Measured properties

- Na3Zr2Si2PO12 (NaSICON, along c, 298 to 1273 K): linear thermal expansion coefficient (experimental) 9 10⁻⁶/K
- Ti2AlN (H phase, along c): linear thermal expansion coefficient (experimental) 9.3 10⁻⁶/K
- BeO (P63mc, wurtzite, in the basal plane, 300 K): linear thermal expansion coefficient (experimental) 5.99 10⁻⁶/K
- LaGaO3 (orthorhombic perovskite): linear thermal expansion coefficient (experimental) 10 10⁻⁶/K
- YbB6 (300 K): linear thermal expansion coefficient (experimental) 5.85 10⁻⁶/K
- ZrC (293 K): linear thermal expansion coefficient (experimental) 6.2 10⁻⁶/K
- InSb (293 K): linear thermal expansion coefficient (experimental) 5 10⁻⁶/K
- SiC (ceramic): linear thermal expansion coefficient (experimental) 4.02 10⁻⁶/K
- LiCl (Fm-3m, NaCl structure, 300 K): linear thermal expansion coefficient (experimental) 43.7 10⁻⁶/K
- In0.998Pb0.002 (along c, 200 K): linear thermal expansion coefficient (experimental) 10.4 10⁻⁶/K
- Cu3SbSe4 (300 K): linear thermal expansion coefficient (experimental) 7.1 10⁻⁶/K
- BeO (ceramic, nominally 99.5% pure, 298 to 773 K): linear thermal expansion coefficient (experimental) 7.7 10⁻⁶/K
- Pd80Si20 (amorphous): linear thermal expansion coefficient (experimental) 13 10⁻⁶/K
- YAlO3 (Nd-doped laser crystal, along a): linear thermal expansion coefficient (experimental) 9 10⁻⁶/K
- C (graphite, 1000 K): linear thermal expansion coefficient (experimental) 10.4 10⁻⁶/K
- S (polycrystal, 273 to 373 K): linear thermal expansion coefficient (experimental) 61 10⁻⁶/K
- BaSmCo1.2Fe0.8O6 (double perovskite, oxygen-deficient (O6-delta), linear over whole range, 298 to 1373 K): linear thermal expansion coefficient (experimental) 21 10⁻⁶/K
- SiO2 (amorphous, 298 K): linear thermal expansion coefficient (experimental) 0.49 10⁻⁶/K
- ZnSe (273 K): linear thermal expansion coefficient (experimental) 7.1 10⁻⁶/K
- Ni (273 to 373 K): linear thermal expansion coefficient (experimental) 12.3 10⁻⁶/K
- Mg (P63/mmc, in the basal plane): linear thermal expansion coefficient (experimental) 24.4 10⁻⁶/K
- Ti (293 to 673 K): linear thermal expansion coefficient (experimental) 10.2 10⁻⁶/K
- Cu (polycrystal, annealed electrolytic tough pitch copper, 293 to 373 K): linear thermal expansion coefficient (experimental) 16.8 10⁻⁶/K
- Cr2GeC (along c, 298 to 1073 K): linear thermal expansion coefficient (experimental) 17 10⁻⁶/K
- Rh (273 to 1773 K): linear thermal expansion coefficient (experimental) 12.07 10⁻⁶/K
- U (β, along c): linear thermal expansion coefficient (experimental) 6 10⁻⁶/K
- Sr2FeMoO6 (perovskite, oxygen-deficient, in N2, 300 to 1173 K): linear thermal expansion coefficient (experimental) 14 10⁻⁶/K
- SrRuO3 (perovskite, 423 to 1073 K): linear thermal expansion coefficient (experimental) 10.3 10⁻⁶/K
- MgO (293 to 2073 K): linear thermal expansion coefficient (experimental) 17.08 10⁻⁶/K
- C (graphite, 293 K): linear thermal expansion coefficient (experimental) 8 10⁻⁶/K
- KBr (273 K): linear thermal expansion coefficient (experimental) 39 10⁻⁶/K
- La0.6Sr0.4Fe0.8Cu0.2O3 (mean above room temperature): linear thermal expansion coefficient (experimental) 14.6 10⁻⁶/K